Experiment gives PbO (yellow) a melting point of 1170 K.